{"formula": "TiBe12 (incongruent)", "source": "measured", "melting point [°C]": 1590}
{"formula": "NH4Br (solid, under pressure, sublimes at 1 atm)", "source": "measured", "melting point [°C]": 542}
{"formula": "Pr2Fe17 (incongruent)", "source": "measured", "melting point [°C]": 1100}
{"formula": "PbO (massicot)", "source": "measured", "melting point [°C]": 897}
{"formula": "ZrI4 (under pressure, sublimes at 1 atm)", "source": "measured", "melting point [°C]": 499}
{"formula": "Ca3UO6", "source": "measured", "melting point [°C]": 2180}
{"formula": "Na2CO3", "source": "measured", "melting point [°C]": 858}
{"formula": "SnBr4", "source": "measured", "melting point [°C]": 33}
{"formula": "InP (cubic)", "source": "measured", "melting point [°C]": 1060}
{"formula": "Hg3Tl2S4 (β, incongruent, peritectic decomposition)", "source": "measured", "melting point [°C]": 377}
{"formula": "CsNbOCl4 (melts with decomposition)", "source": "measured", "melting point [°C]": 347}
{"formula": "Sm2S3 (I-43d, γ, Th3P4-defect structure)", "source": "measured", "melting point [°C]": 1780}
{"formula": "HI", "source": "measured", "melting point [°C]": -51}
{"formula": "As2S3", "source": "measured", "melting point [°C]": 307}
{"formula": "Cu2(ReO4)2", "source": "measured", "melting point [°C]": 380}
{"formula": "LuBr3", "source": "measured", "melting point [°C]": 1040}